According to lab measurements, NiO (film, SILAR film, annealed at 300 C, 8 nm crystallites) has an optical gap of 3.21 eV. According to lab measurements, SnS (film, orthorhombic, as deposited, 400 nm thick, thermally evaporated, UV/Visible absorption) has an optical gap of 1.85 eV. According to lab measurements, ZnO (P63mc, film, wurtzite, undoped) has an optical gap of 3.2 eV. According to lab measurements, Bi2MoO6 (orthorhombic Aurivillius, approximate) has an optical gap of 2.7 eV. According to lab measurements, Cr2O3 (film, electron-beam evaporated, substrate at 300 C) has an optical gap of 2.86 eV. According to lab measurements, Al0.01Sn0.99O2 (P42/mnm, film, rutile, direct allowed, nominal 1% Al, sol-gel film, Tauc plot) has an optical gap of 3.59 eV. In the laboratory, As50Se50 (amorphous, glass; edge at 15% transmission, 0.178 cm thick (absorption about 8 cm-1), optical transmission, 298 K) shows an optical gap of 1.55 eV. According to lab measurements, BiSCl (light polarised E perpendicular to c, in the basal plane) has an optical gap of 1.93 eV.